Laboratory data

As measured, SeF4 is found to have a melting point of -13.8 °C.